Researchers measured Be (99.99 wt% pure, in the basal plane, 110 K) and found that its resistivity is 0.151 μΩ cm.
When Hg (solid, 90 K) is measured, the resistivity is 6.97 μΩ cm.
When Cu0.925Au0.075 (alloy, composition converted from wt%, 100 K) is measured, the resistivity is 3.95 μΩ cm.
Researchers measured LaB6 (ceramic, hot-pressed, extrapolated to zero porosity, 298 K) and found that its resistivity is 6.8 μΩ cm.
When Sb (current 7 deg from trigonal axis, approximate absolute value, along c, 348 K) is measured, the resistivity is 42.47 μΩ cm.
When W (bcc, 293 K) is measured, the resistivity is 5.45 μΩ cm.
Researchers measured W (polycrystal, drawn wire annealed at 2500 C) and found that its resistivity is 4.84 μΩ cm.
Researchers measured W and found that its resistivity is 4.7 μΩ cm.
When Ag0.5968Pd0.4032 (300 K) is measured, the resistivity is 21.2 μΩ cm.
Researchers measured Pt0.847Rh0.125Au0.028 (293 K) and found that its resistivity is 21 μΩ cm.
Researchers measured Cu0.890Al0.110 (alloy, 5 wt% Al, 293 K) and found that its resistivity is 9.61 μΩ cm.
Researchers measured Au (polycrystal, wrought, 99.99% pure) and found that its resistivity is 2.3 μΩ cm.